composition	Debye temperature (experimental) [K]
Rh	480
Pt (low-temperature limit, calorimetric)	240
Ba8Ni4Ge42 (clathrate, calorimetric)	282
V (low-temperature limit, calorimetric, 0 K)	395
Zn (from integration over measured phonon spectrum)	230
Mg (fit where Cv is about half the Dulong-Petit value, calorimetric)	318
Ti (P63/mmc, hcp, determined near 4 K)	420
HgSe (F-43m, zincblende, low-temperature limit, elastic)	151
Li (cubic, elastic, 0 K)	327
H2 (solid, ortho-hydrogen, from specific heat at T near half the Debye temperature, calorimetric)	105
C (diamond)	2050
Pb (from heat capacity at moderate temperatures, calorimetric)	86